compound & method & Seebeck coefficient [μV/K] \\
\hline
SnTe (4e+19 carriers per cm³, p-type, approximate carrier density, 298 K) & experiment & 25 \\
Cu & experiment & 1.85 \\
Pd (older Pb reference scale, 300 K) & experiment & -9.99 \\
Na0.01Sn0.96Pb0.04Se (polycrystal, 2.8e+19 carriers per cm³, p-type, perpendicular to pressing direction, 773 K) & experiment & 269.7 \\
YbAl3 (approximate, at negative peak, 230 K) & experiment & -86 \\
PtSb2 (Pa-3, pyrite, Te doped, net donor density about 1e17 cm-3, compensation about 0.8, 125 K) & experiment & 150 \\
BiCuSeO (polycrystal, 1e+18 carriers per cm³, undoped, p-type, 298 K) & experiment & 350 \\
Pb0.99K0.01Te0.70Se0.25S0.05 (4.9e+19 carriers per cm³, p-type, K-doped, 298 K) & experiment & 46.997 \\